## CrMnFeCoNi (fcc, tracer diffusion, for Cr)
Experimental results
activation energy of diffusion: 313 kJ/mol

## TiO2 (about 150 ppm Al2O3 impurity, for O)
Experimental results
activation energy of diffusion: 251 kJ/mol

## Cu0.417Zn0.583 (γ brass, chemical interdiffusion, for Zn, 648 to 923 K)
Experimental results
activation energy of diffusion: 98 kJ/mol

## Si (for Ga, 1300 to 1600 K)
Experimental results
activation energy of diffusion: 376 kJ/mol

## Cu0.85Zn0.15 (polycrystal, chemical interdiffusion coefficient, for Zn, 1105 to 1223 K)
Experimental results
activation energy of diffusion: 184 kJ/mol

## Ni (for Fe, 1478 to 1669 K)
Experimental results
activation energy of diffusion: 269.4 kJ/mol

## KAl3Si3O10(OH)2 (muscovite, 4He, natural sample, for He)
Experimental results
activation energy of diffusion: 87 kJ/mol

## Cu (for H, 600 to 1100 K)
Experimental results
activation energy of diffusion: 39.5 kJ/mol

## Ni (dilute, for Pt)
Experimental results
activation energy of diffusion: 287 kJ/mol

## Fe (for H)
Experimental results
activation energy of diffusion: 6.99 kJ/mol

## MgO (for O)
Experimental results
activation energy of diffusion: 343.5 kJ/mol

## Ag0.9795Al0.0205 (polycrystal, for Ag, 973 to 1123 K)
Experimental results
activation energy of diffusion: 177.9 kJ/mol

## Ti (polycrystal, β, second term (Q2) of two-exponential fit, for Nb, 1273 to 1923 K)
Experimental results
activation energy of diffusion: 164.5 kJ/mol

## Be (P63/mmc, hcp, for Be)
Experimental results
activation energy of diffusion: 166 kJ/mol

## Pd (Fm-3m, fcc, for H)
Experimental results
activation energy of diffusion: 23.9 kJ/mol

## Au0.51Cd0.49 (for Cd, 713 to 823 K)
Experimental results
activation energy of diffusion: 130.6 kJ/mol